formula	core-level binding energy (measured) [eV]
Yb2O3 (4s, for Yb)	487
Sn (4s, for Sn)	136.5
Er (4s, for Er)	449
Bi2Ti2O7 (Fd-3m, powder, pyrochlore, 1s, lower-energy peak, C 1s at 284.68 eV, for O)	529.58
Tm (5p3/2, for Tm)	25
K (2p3/2, relative to vacuum level, for K)	296
KI (3p3/2, relative to conduction band bottom, for I)	877.8
CsPbBr3 (film, cubic perovskite, 4f7/2, for Pb)	137
CuWO4 (4f7/2, for W)	36.1
CsI (3d3/2, for Cs)	737.8
FeS2 (Pa-3, pyrite, 2p3/2, bulk Fe(II)-S component, for Fe)	707.2
Au (4d5/2, for Au)	335.2
Fe2O3 (film, α, 2p3/2, nanorod film lightly doped with Sn and Zr, for Fe)	711
Na (L2,3, for Na)	31
TiO2 (I41/amd, anatase, 2p3/2, for Ti)	459.41
Bi2O3 (1s, referenced to C 1s at 285.0 eV, for O)	530